Values from experiment

When Cs4P4O8S4 (approximate, transforms to CsPO3 above) is measured, the melting point is 650 K. When ZnSiP2 is measured, the melting point is 1640 K.